Reported measurements

Measurements on C24Cs (average carrier mobility, donor graphite intercalation compound, in the basal plane, 300 K) yield an electron mobility of 268 cm²/(V s).
By experiment, one obtains for GaAs (3e+18 carriers per cm³, n-type, Te-doped, 298 K) an electron mobility of 2500 cm²/(V s).
Measurements on GaAs (5.1e+18 carriers per cm³, n-type, Te-doped, Hall, 300 K) yield an electron mobility of 1790 cm²/(V s).
By experiment, one obtains for AgInS2 (4e+15 carriers per cm³, n-type, annealed under minimum S or Se pressure) an electron mobility of 150 cm²/(V s).
By experiment, one obtains for SiC (6H, average over anisotropy, Hall, 300 K) an electron mobility of 300 cm²/(V s).
Measurements on Bi2Te2Se (1e+18 carriers per cm³, n-type, Hall, 298 K) yield an electron mobility of 330 cm²/(V s).
By experiment, one obtains for InN (P63mc, wurtzite, n-type, donor concentration 1.5e17 cm-3, 300 K) an electron mobility of 3570 cm²/(V s).
Measurements on SnO2 (2.2e+18 carriers per cm³, approximate maximum versus temperature, Hall, 200 K) yield an electron mobility of 200 cm²/(V s).